Experimental results

| compound | static permittivity, measured |
|---|---|
| Al2SiO4F2 (topaz, at 400 MHz, along c) | 6.3 |
| Al2O3 (ceramic, α, at 1 GHz, second 99.5% pure grade, bulk density 3.87 g/cm3, 298 K) | 9.3 |
| LiTaO3 | 53 |
| KH2PO4 (constant stress, along c) | 22 |
| Al2O3 (sapphire, microwave, approximate, along c) | 12 |
| Al2O3 (ceramic, at 9368 MHz, 99.7% alumina, bulk density 3.88 g/cm3) | 9.7 |
| (LaAlO3)0.3(Sr2AlTaO6)0.7 | 23 |
| CaZrO3 (ceramic, at 1 MHz) | 25 |
| CdS (unclamped, along c) | 10 |
| BaTiO3 (tetragonal, constant stress (free), along c, 298 K) | 168 |
| Na0.15La0.15Li0.35Sm0.35TiO3 (ceramic, at microwave frequency) | 117 |
| Nb2O5 (H, along b) | 120 |
| BaTiO3 (constant stress, along a) | 2920 |
| K0.4608Na0.4992Bi0.02Ag0.02Nb0.912Sb0.048Zr0.04O3 (approximate, at 1 kHz) | 2600 |
| LaAlO3 (77 K) | 24 |
| PbTe (bulk sample) | 1300 |